Experimental results

Task: give the experimental result for Cu2HgSiSe4 (wurtz-stannite, 300 K).
Answer: unit cell a = 7.968 Å, b = 6.818 Å, c = 6.571 Å

Task: give the experimental result for RbAlSi3O8 (Rb-feldspar).
Answer: unit cell a = 8.82 Å, b = 12.992 Å, c = 7.161 Å

Task: give the experimental result for K2SO4 (β, arcanite).
Answer: unit cell a = 7.476 Å, b = 5.763 Å, c = 10.071 Å

Task: give the experimental result for Mn3AlC (Pm-3m, perovskite, carbon content x about 1 to 1.2).
Answer: unit cell a = 3.87 Å